Ni (fitted where Cv is about half the Dulong-Petit value, calorimetric) | measured | Debye temperature 375 K
Zn (hcp) | measured | Debye temperature 327 K
Ar (solid, from low-temperature heat capacity, calorimetric) | measured | Debye temperature 84 K
Sr (effective value at T near half the Debye temperature, calorimetric) | measured | Debye temperature 170 K